Measured properties

formula & method & Debye temperature [K] \\
\hline
KBr (calorimetric) & experiment & 152 \\
NaCl (calorimetric) & experiment & 284 \\
Tb (elastic, 0 K) & experiment & 165 \\
Mn (from specific heat at very low temperatures, calorimetric) & experiment & 450 \\
InSb (F-43m, zinc blende, diffraction, 298 K) & experiment & 151 \\
Sn (tetragonal, measured at about half the Debye temperature) & experiment & 140 \\
PbTe (Fm-3m, cubic NaCl, 3-D Debye fit to heat capacity, 50 K to room temperature, calorimetric) & experiment & 130 \\
Cu (calorimetric) & experiment & 343 \\
CaAl2Si2 (CaAl2Si2 type, calorimetric) & experiment & 390 \\
Fe0.9943Mo0.0057 (minor C, Si, Mn, 0.27% Ni impurities, elastic, 298 K) & experiment & 464 \\
Al65Cu20Ru15 (icosahedral quasicrystal, Mackay-type, calorimetric) & experiment & 496 \\
Rh0.65Ru0.35 (from 1.4 to 4.2 K data, calorimetric) & experiment & 444.3 \\